Laboratory data

As measured, La0.1Y0.26Ca0.46Sr0.18MnO3 (300 K) is found to have a unit cell of a = 5.386 Å, b = 5.369 Å, c = 7.55 Å.

As measured, TiOBr (bulk) is found to have a unit cell of a = 3.785 Å, b = 3.485 Å, c = 8.525 Å.

Au1.94La6Sn2S14 (100 K) was studied experimentally, and its unit cell equals a = 10.4 Å, c = 6.018 Å.

As measured, (NH3OH)Al(SO4)2(H2O)12 (Pa-3, α-alum) is found to have a unit cell of a = 12.328 Å.

KO2 (α, tetragonal) was studied experimentally, and its unit cell equals a = 5.704 Å, c = 6.699 Å.

As measured, PtZr (oC8) is found to have a unit cell of a = 3.409 Å, b = 10.315 Å, c = 4.277 Å.

As measured, ZnO (rock salt, high-pressure allotrope) is found to have a unit cell of a = 4.28 Å.

As measured, Cs2FeGe4S10(H2O)0.42 (tetragonal, 173 K) is found to have a unit cell of a = 8.413 Å, c = 14.75 Å.

As measured, Ca5(AsO4)3(OH) (P63/m, johnbaumite) is found to have a unit cell of a = 9.7 Å, c = 6.93 Å.

As measured, La0.7Ca0.3MnO3 (film, pseudocubic, out-of-plane (00l), on (100) LaAlO3, annealed in oxygen at 900 C, along c) is found to have a unit cell of c = 3.834 Å.

CuI (zincblende) was studied experimentally, and its unit cell equals a = 6.054 Å.

As measured, Zr0.78Ca0.22O1.78 (Fm-3m, fluorite, 22 mol% CaO, quenched from 1400 C) is found to have a unit cell of a = 5.144 Å.

As measured, ThO2 (298 K) is found to have a unit cell of a = 5.596 Å.

As measured, Sn (white, tetragonal) is found to have a unit cell of a = 5.82 Å, c = 3.17 Å.

As measured, CoV0.4Al1.6O4 (Fd-3m, polycrystal, spinel) is found to have a unit cell of a = 8.17 Å.

As measured, TiRuP (P-62m, ordered Fe2P type) is found to have a unit cell of a = 6.325 Å, c = 3.542 Å.

As measured, LaNdSrCu2O6 is found to have a unit cell of a = 3.854 Å, c = 19.77 Å.

NH4I (Pm-3m, CsCl type) was studied experimentally, and its unit cell equals a = 4.37 Å.

Dy2OSe2 (monoclinic) was studied experimentally, and its unit cell equals a = 8.545 Å, b = 7.048 Å, c = 7.077 Å.

As measured, Mn (δ, bcc) is found to have a unit cell of a = 3.09 Å.

As measured, Al3Nb (I4/mmm, polycrystal, D0_22, about 0.9 at.% Ni dissolved) is found to have a unit cell of a = 3.832 Å, c = 8.597 Å.

As measured, Na2La8Si6O24(OH)2 (apatite, hydrothermally synthesized) is found to have a unit cell of a = 9.74 Å, c = 7.17 Å.

As measured, HgLi2(PO3)4 is found to have a unit cell of a = 9.445 Å, b = 9.983 Å, c = 9.518 Å.

MgPo (P63/mmc, NiAs type, 298 K) was studied experimentally, and its unit cell equals a = 4.345 Å, c = 7.077 Å.